Measured properties

(ZrO2)0.7833(Yb2O3)0.2167 was studied experimentally, and its density equals 7.2 g/cm³.
Tl2S (298 K) was studied experimentally, and its density equals 8.4 g/cm³.
As measured, Al2TiO5 (theoretical (X-ray) density) is found to have a density of 3.7 g/cm³.
K2SeO4 was studied experimentally, and its density equals 3.1 g/cm³.
(NH4)2.58Al21.81O34 (β-Al2O3) was studied experimentally, and its density equals 3.2 g/cm³.
Pu (ε, body-centred cubic, 773 K) was studied experimentally, and its density equals 16 g/cm³.
As measured, V (Im-3m, bcc, 293 K) is found to have a density of 6.1 g/cm³.
FeCl2 (R-3m, CdCl2 type, artificial material) was studied experimentally, and its density equals 3.2 g/cm³.
As measured, UO2 (Fm-3m, fluorite, 299 K) is found to have a density of 11 g/cm³.
MnAl(PO4)(OH)2(H2O) (eosphorite, mineral specific gravity) was studied experimentally, and its density equals 3.1 g/cm³.
As measured, Na5B2P3O13 (C2) is found to have a density of 2.7 g/cm³.
As measured, PbU2S5 (monoclinic, calculated from X-ray cell) is found to have a density of 7.8 g/cm³.
Ta (P42/mnm, β) was studied experimentally, and its density equals 16 g/cm³.
MnCO3 (R-3c, rhodochrosite, mineral, specific gravity) was studied experimentally, and its density equals 3.7 g/cm³.
MgO (ceramic, true specific gravity, 97% MgO) was studied experimentally, and its density equals 3.6 g/cm³.
As measured, KHg (KHg type, triclinic, X-ray density, calculated from measured cell) is found to have a density of 5.4 g/cm³.
CaAl2Si2O8 (anorthite, specific gravity of mineral) was studied experimentally, and its density equals 2.8 g/cm³.
Na2Ca2(CO3)3 (shortite) was studied experimentally, and its density equals 2.6 g/cm³.
SbF3(NH3) (298 K) was studied experimentally, and its density equals 3.3 g/cm³.
NiSeO4(H2O)6 was studied experimentally, and its density equals 2.3 g/cm³.
CuAlSiTe4 (tetragonal, calculated from X-ray cell) was studied experimentally, and its density equals 4.9 g/cm³.
Bi7Te3 (R-3m, hedleyite) was studied experimentally, and its density equals 8.9 g/cm³.
Fe2O3 (hematite, given as specific gravity) was studied experimentally, and its density equals 5.3 g/cm³.
As measured, (NH4)2SiF6 (Fm-3m, cryptohalite, artificial material) is found to have a density of 2 g/cm³.
Ag was studied experimentally, and its density equals 11 g/cm³.
As measured, NiFe2O4 (Fd-3m, trevorite, 298 K) is found to have a density of 5.4 g/cm³.
As measured, FePO4(H2O)3 (koninckite) is found to have a density of 2.6 g/cm³.
As measured, Y (α, 293 K) is found to have a density of 4.5 g/cm³.
As measured, Pr9K(SiO4)6O2 (P63/m, apatite type, calculated from X-ray cell) is found to have a density of 5.5 g/cm³.
Sn (β tetragonal) was studied experimentally, and its density equals 7.3 g/cm³.
As measured, Ti (unalloyed titanium) is found to have a density of 4.5 g/cm³.
Zn3As2 (300 K) was studied experimentally, and its density equals 5.6 g/cm³.